formula, source, refractive index
"SiO2 (at 589 nm, quartz (citrine), mean index)", measured, 1.6
BaF2 (at 10600 nm), measured, 1.4
"K4Fe(CN)6 (Cmmm, at 589 nm, orthorhombic, greatest principal value)", measured, 1.6
"MgTiO3 (R-3, at 589 nm, geikielite, along c)", measured, 2
"Na3AlF6 (film, cryolite)", measured, 1.3
"TiO2 (at 2500 nm, in the basal plane)", measured, 2.4
"Pb2ScTaO6 (at 633 nm, perovskite)", measured, 2.5
"Li2GeO3 (Cmc21, at 589 nm, orthorhombic)", measured, 1.7
"CaCuSi4O10 (at 589 nm, in the basal plane)", measured, 1.6
"Al2O3 (R-3c, sapphire, IR window material)", measured, 1.6
"CdTe (at 5000 nm, 300 K)", measured, 2.7
"C0.75H0.25 (amorphous, film, at 550 nm, ta-C:H, ion beam deposited from C6H12 at 2 kV)", measured, 2.1
"Ca2CuB2(OH)12 (at 589 nm, middle principal value)", measured, 1.6
BaHAsO4(H2O)1 (at 589 nm), measured, 1.6
"Ca12Al14O33 (I-43d, at 589 nm)", measured, 1.6
"Na3NO3SO4(H2O) (at 589 nm, darapskite, least principal value)", measured, 1.4
"Te (below the absorption edge, in the basal plane)", measured, 4.8
"(NH4)2FeCl5(H2O) (at 589 nm, greatest principal value)", measured, 1.8
LiIO3 (in the basal plane), measured, 1.9
"PbCO3 (cerussite, yellow light, middle principal value)", measured, 2.1
"Cu(OH)IO3 (at 589 nm, salesite, least principal value)", measured, 1.8
"AlAs (F-43m, zincblende, at photon energy near the band gap)", measured, 3.2
"PbMoO4 (at 633 nm, higher of two principal indices)", measured, 2.4
"ZrF4 (at 589 nm, least principal value)", measured, 1.6
"SiO2 (at 589 nm, α-tridymite, average for natural mineral, middle principal value)", measured, 1.5
"Al2SiO5 (at 589 nm, kyanite, least principal value)", measured, 1.7
"NaFe3(SO4)2(OH)6 (at 589 nm, in the basal plane)", measured, 1.8
"Ca(UO2)2(AsO4)2 (at 589 nm, heated at 1000 degrees, in the basal plane)", measured, 1.8
"ScBO3 (R-3c, calcite type, in the basal plane)", measured, 1.9
"K2SeO4 (at 656 nm, orthorhombic, least principal value)", measured, 1.5
"Mg3(AsO4)2(H2O)8 (at 589 nm, hoernesite, monoclinic)", measured, 1.6
"SiO2 (at 589 nm, cristobalite (tetragonal), mean refractive index)", measured, 1.5